Laboratory data

According to lab measurements, MoC0.69 (Fm-3m, α, B1 (NaCl type)) has a unit cell of a = 4.281 Å.
In the laboratory, MoN0.45 (film, cubic, poorly crystalline, on fused silica, N/Mo from RBS) shows a unit cell of a = 4.19 Å.
In the laboratory, MgTi2O4 (Fd-3m, spinel, normal spinel) shows a unit cell of a = 8.474 Å.
In the laboratory, Ba(Mg0.5Os0.5)O3 (perovskite, (NH4)3FeF6 type) shows a unit cell of a = 8.08 Å.
In the laboratory, Zr5Ga3 (P63/mcm, D8_8) shows a unit cell of a = 8.075 Å, c = 5.738 Å.
According to lab measurements, AlAsO4 (trigonal, 293 K) has a unit cell of a = 5.032 Å.
In the laboratory, I0.52Fe0.5Co3.5Sb12 (Im-3, skutterudite, nominal Fe content, actual I filling) shows a unit cell of a = 9.119 Å.
In the laboratory, CaC2O4(H2O)3 (triclinic) shows a unit cell of a = 7.145 Å, b = 8.6 Å, c = 6.099 Å.
According to lab measurements, GeTe (Fm-3m, cubic rock-salt) has a unit cell of a = 6 Å.
In the laboratory, YCo3H3.73 (R-3m, powder, PuNi3 type) shows a unit cell of a = 5.257 Å, c = 26.3 Å.
In the laboratory, Zr0.6971Gd0.3029O1.84855 (Fm-3m, fluorite) shows a unit cell of a = 5.181 Å.
According to lab measurements, MnEr4S7 has a unit cell of a = 12.54 Å, b = 3.76 Å, c = 11.44 Å.
According to lab measurements, Kr (Fm-3m, cubic close packed, extrapolated to 0 K, 0 K) has a unit cell of a = 5.646 Å.
In the laboratory, Si0.75Ge0.25 (Fd-3m, diamond, 298 K) shows a unit cell of a = 5.482 Å.
According to lab measurements, Fe0.35NbS2 (P6322) has a unit cell of a = 5.76 Å, c = 12.19 Å.
According to lab measurements, Ca1.65Mg0.75Mn0.01Fe0.62Al1.92Cr0.09Ti0.01(SiO4)3 (Ia-3d, powder, garnet, natural crystal, microprobe composition) has a unit cell of a = 11.649 Å.
In the laboratory, LiMn2O4 (Fd-3m, powder, spinel, main phase of nominal Li1.06Mn2O4 sample) shows a unit cell of a = 8.23 Å.
According to lab measurements, BaVS3 (P63/mmc, hexagonal) has a unit cell of a = 6.728 Å, c = 5.626 Å.
According to lab measurements, SbNbO4 (stibiocolumbite, synthetic) has a unit cell of a = 4.929 Å, b = 11.797 Å, c = 5.559 Å.
In the laboratory, Zn2Co3TeO8 (spinel type) shows a unit cell of a = 8.548 Å.
According to lab measurements, PbCrO4 (orthorhombic, axes in Pbnm order) has a unit cell of a = 7.13 Å, b = 8.67 Å, c = 5.59 Å.
In the laboratory, BiOCl (powder, tetragonal) shows a unit cell of a = 3.892 Å, c = 7.376 Å.
In the laboratory, Ca(Cd0.5Re0.5)O3 (orthorhombic) shows a unit cell of a = 5.64 Å, b = 7.99 Å, c = 5.77 Å.
According to lab measurements, LaNi4.90Fe0.10 (P6/mmm, powder, CaCu5 type, mechanically alloyed, annealed 600 °C in Ar) has a unit cell of a = 5.011 Å, c = 3.977 Å.
According to lab measurements, Fe2O3 (R-3c, polycrystal, hematite (α), natural crystals) has a unit cell of a = 5.032 Å, c = 13.78 Å.
According to lab measurements, Er2ZrS5 (orthorhombic) has a unit cell of a = 11.466 Å, b = 7.196 Å, c = 7.681 Å.
According to lab measurements, Er4Ni10Ga21 (Ho4Ni10Ga21 type) has a unit cell of a = 20.802 Å, b = 15.346 Å, c = 4.074 Å.
In the laboratory, Au3Cd (α1, tetragonal L1_2, phase below about 400 °C) shows a unit cell of a = 4.116 Å, c = 4.131 Å.
According to lab measurements, Fe4N (γ', N-rich limit, 5.71 mass% N) has a unit cell of a = 3.79 Å.
According to lab measurements, SnTe (Fm-3m, NaCl structure) has a unit cell of a = 6.304 Å.
According to lab measurements, GeS (SnS type) has a unit cell of c = 4.301 Å.
In the laboratory, Pb(UO2)4(PO4)2(OH)4(H2O)7 (renardite) shows a unit cell of a = 16.01 Å, b = 17.5 Å, c = 13.7 Å.